compound, source, melting point [K]
SeO2 (uncertainty 10 K), measured, 657
"NbFe2 (P63/mmc, C14 Laves)", measured, 1900
Ta (99.9% purity), measured, 3250
"Al2Se3 (α, monoclinic)", measured, 1250
"InP (F-43m, zinc blende)", measured, 1340
S (monoclinic (β)), measured, 388
LiBrO3, measured, 533
Cu (fcc), measured, 1360